Experimental results

Experiments find that RbI (experimental input to 80 K lattice-dynamics calculation) has a static permittivity of 4.6.

Experiment gives Pb0.96Sr0.05(Zr0.52Ti0.46Sb0.02)O3 (ceramic, poled, eps33 at constant stress) a static permittivity of 1510.